Experimental results

[experimental] Pt2Si (β, congruent): melting point = 1100 °C
[experimental] Ge (approximate): melting point = 940 °C
[experimental] GeAs2Te4 (trigonal, incongruent): melting point = 418 °C
[experimental] CdGeAs2 (crystalline state): melting point = 700 °C